Laboratory data

When RhP2 (arsenopyrite, 298 K) is measured, the unit cell is c = 5.839 Å.
Researchers measured U (Im-3m, γ, A2 (bcc), phase stable above 776 C) and found that its unit cell is a = 3.534 Å.
When FeTaO4 (P42/mnm, rutile) is measured, the unit cell is a = 4.681 Å, c = 3.048 Å.
Researchers measured CuAs2O4 (P42/mbc, trippkeite) and found that its unit cell is a = 8.59 Å, c = 5.57 Å.
When KAl3Si3O10(OH)2 (muscovite) is measured, the unit cell is a = 5.204 Å.
When ReCl4 (monoclinic) is measured, the unit cell is a = 6.366 Å, b = 6.282 Å, c = 12.165 Å.
When CdO2 (Pa-3, pyrite) is measured, the unit cell is a = 5.313 Å.
Researchers measured Sr0.5Ba0.5Nb2O6 (film, tetragonal tungsten bronze, c-axis oriented film on MgO) and found that its unit cell is c = 3.943 Å.
When N (α, cP8, 4.2 K) is measured, the unit cell is a = 5.659 Å.
When YOF (P4/nmm, γ, tetragonal, stabilised by excess fluoride) is measured, the unit cell is a = 3.938 Å, c = 5.47 Å.
Researchers measured K2S6 (triclinic cell) and found that its unit cell is a = 7.93 Å, b = 14.266 Å, c = 14.917 Å.
Researchers measured SnS (oP8) and found that its unit cell is a = 11.2 Å.
Researchers measured LiZnN (fluorite type) and found that its unit cell is a = 4.877 Å.
Researchers measured Pu2C3 (cubic, carbon-rich) and found that its unit cell is a = 8.126 Å.
Researchers measured Re (P63/mmc, hcp, 293 K) and found that its unit cell is a = 2.76 Å, c = 4.458 Å.
Researchers measured Mn (alpha, electrolytic, degassed to remove hydrogen) and found that its unit cell is a = 8.894 Å.
Researchers measured ZrIr2 (Fd-3m, MgCu2 type (C15)) and found that its unit cell is a = 7.346 Å.
Researchers measured As (ε, oC8, phase stable above 448 C) and found that its unit cell is a = 3.62 Å, b = 10.85 Å, c = 4.48 Å.
When GdFe1.7Ti0.3 (Fd-3m, powder, MgCu2 type, nominal composition, small minor phases present) is measured, the unit cell is a = 7.447 Å.
Researchers measured Ca3SnCo(GeO4)3 (Ia-3d, garnet) and found that its unit cell is a = 12.47 Å.
When NbAs2 (As2Nb type) is measured, the unit cell is a = 9.36 Å, b = 3.38 Å, c = 7.79 Å.
Researchers measured Lu2Cl3 (Gd2Cl3 type, possibly impurity stabilised) and found that its unit cell is a = 15.176 Å, b = 3.871 Å, c = 10.116 Å.
When UFe4P12 (Im-3, filled skutterudite) is measured, the unit cell is a = 7.773 Å.
When Na2SrAl4(PO4)4(OH)4 (natropalermoite, orthorhombic) is measured, the unit cell is a = 11.485 Å, b = 16.249 Å, c = 7.293 Å.